| composition | elastic constant C33 [GPa], experimental |
|---|---|
| Dy (hexagonal, 298 K) | 78.71 |
| MgCO3 (R-3c, magnesite) | 156 |
| CaMoO4 (tetragonal 4/m) | 126.5 |
| C (graphite, from c-axis compressibility, along c) | 36.6 |
| CaMgSi2O6 (diopside) | 240 |
| KAl3Si3O10(OH)2 (muscovite, given as c-axis compression modulus) | 58.6 |
| Mg (hexagonal) | 62 |
| GeO2 (P42/mnm, rutile structure, 298 K) | 599.4 |
| CdS (hexagonal, 293 K) | 88.1 |
| AlN (P63mc, wurtzite) | 395 |
| ZnO (P63mc, wurtzite) | 213.8 |
| Nd (hexagonal, 298 K) | 60.9 |
| Ti (hexagonal, 298 K) | 180.7 |
| Be (hexagonal, 225 K) | 340.4 |
| NiZr2 (I4/mcm, CuAl2 (C16) type) | 147 |
| Al2SiO4F2 (topaz) | 295 |